| compound | elastic constant C33 [GPa], experimental |
|---|---|
| Mg2SiO4 (forsterite) | 235.5 |
| Bi2Mn4O10 (mullite-type, 298 K) | 257 |